Measured properties

Ge (for Fe, 1023 to 1173 K) | measured | diffusion prefactor D0 0.13 cm²/s
Ti (Im-3m, bcc, commercial Ti, purity 99.7%, for Ni, 1207 to 1508 K) | measured | diffusion prefactor D0 0.0092 cm²/s
Pr (hcp, for Au) | measured | diffusion prefactor D0 0.043 cm²/s
Fe (α, for N, 1023 to 1146 K) | measured | diffusion prefactor D0 0.0078 cm²/s
GaAs (for Sn) | measured | diffusion prefactor D0 0.035 cm²/s
Nb0.558Mo0.442 (for Nb, 1973 to 2373 K) | measured | diffusion prefactor D0 0.27 cm²/s
Al0.9077Zn0.0923 (polycrystal, for Zn, 633 to 848 K) | measured | diffusion prefactor D0 0.2 cm²/s
Ni0.738Co0.262 (60Co tracer, for Co, 853 to 1253 K) | measured | diffusion prefactor D0 0.09 cm²/s
Nb (for O, 313 to 423 K) | measured | diffusion prefactor D0 0.0212 cm²/s
Mg (hcp, self-diffusion, for Mg, along c) | measured | diffusion prefactor D0 1 cm²/s
NaCl (for Ca, 892 to 1010 K) | measured | diffusion prefactor D0 0.00094 cm²/s
ZnSe (for Zn) | measured | diffusion prefactor D0 9.8 cm²/s
Ni (Fm-3m, fcc, self-diffusion, for Ni, 973 to 1373 K) | measured | diffusion prefactor D0 1.7 cm²/s
Ag (polycrystal, for Mn, 883 to 1212 K) | measured | diffusion prefactor D0 4.29 cm²/s
SiO2 (amorphous, commercial silica glass, for Na, 523 to 846 K) | measured | diffusion prefactor D0 0.398 cm²/s
La (polycrystal, γ, for La, 1140 to 1170 K) | measured | diffusion prefactor D0 0.013 cm²/s